Reported measurements

Researchers measured Fe (P63/mmc, hcp, equation-of-state fit extrapolated to zero pressure) and found that its density is 8.298 g/cm³.

Researchers measured Mg(NH4)2(SO4)2(H2O)6 (boussingaultite, 298 K) and found that its density is 1.723 g/cm³.

When Be (commercial grade S-200F) is measured, the density is 1.85 g/cm³.

Researchers measured PtSb2 (Pa-3, geversite) and found that its density is 10.97 g/cm³.

Researchers measured K0.17Ca0.42Co(H2O)2(BP2O8)(H2O) (hexagonal, calculated from X-ray cell) and found that its density is 2.722 g/cm³.

Researchers measured InSb (F-43m, zinc blende) and found that its density is 5.789 g/cm³.

Researchers measured SiO2 (quartz, specific gravity, crystalline varieties) and found that its density is 2.6 g/cm³.

Researchers measured Pu2O3 (bcc) and found that its density is 10.2 g/cm³.

When Si3N4 (α, trigonal) is measured, the density is 3.18 g/cm³.

When FeSbS (gudmundite) is measured, the density is 6.987 g/cm³.

Researchers measured Sb (rhombohedral) and found that its density is 6.6 g/cm³.

When LiNdP4O12 (C2/c, monoclinic) is measured, the density is 3.4 g/cm³.

When NOClO4(H2O) (rhombic) is measured, the density is 2.169 g/cm³.

When Te (amorphous, 293 K) is measured, the density is 6.02 g/cm³.

Researchers measured Ca4Al6O13 (I-43m, sodalite type, directly measured density) and found that its density is 2.5 g/cm³.

Researchers measured Mn3O4 (I41/amd, hausmannite, artificial oxide, specific gravity) and found that its density is 4.8 g/cm³.

Researchers measured Li4SiS4 (orthorhombic, calculated from X-ray cell) and found that its density is 1.864 g/cm³.

When NaCl (cubic, 298 K) is measured, the density is 2.163 g/cm³.

Researchers measured WO2 and found that its density is 10.8 g/cm³.

When Bi (rhombohedral) is measured, the density is 9.75 g/cm³.

Researchers measured Cu (polycrystal, commercial purity, as-supplied) and found that its density is 8.93 g/cm³.

When B2Li1.2Ni2.5 (P6222) is measured, the density is 5.02 g/cm³.

Researchers measured ZnAl2Te4 (structure assignment uncertain) and found that its density is 4.95 g/cm³.

When Se (gray (trigonal)) is measured, the density is 4.81 g/cm³.